compound, source, bond length [Å]
"NH4LiSO4 (phase II, Li-O(4), uncorrected for thermal motion, for Li-O, 298 K)", experimental, 1.9
"Bi0.75Sr0.25MnO3 (Imma, powder, perovskite, Mn-O1 bond, for Mn-O)", experimental, 2